Measurements on Pt0.9Ir0.1 yield a melting point of 1790 °C.

By experiment, one obtains for Ga a melting point of 29 °C.

By experiment, one obtains for Cs a melting point of 26.5 °C.

By experiment, one obtains for Cu(NO3)2(H2O)6 a melting point of 26 °C.

Measurements on TiN (cubic (fcc)) yield a melting point of 2930 °C.

By experiment, one obtains for Cs3Dy2I9 a melting point of 643 °C.

By experiment, one obtains for PCl2F (triple point) a melting point of -144 °C.

By experiment, one obtains for MgFe2O4 (spinel, incongruent) a melting point of 1750 °C.

By experiment, one obtains for InPr2Te4 (incongruent, peritectic) a melting point of 1002 °C.

Measurements on Ag12S3Se3SnTe (triclinic, incongruent) yield a melting point of 540 °C.

Measurements on Cu2SnS3 (ZnS type) yield a melting point of 845 °C.

Measurements on H2SeO4(H2O) yield a melting point of 26 °C.